Experimental results

By experiment, one obtains for GaAs (film, Fe-related hole trap, apparent activation energy, LPE, for Fe) a defect level above the valence band of 520 meV.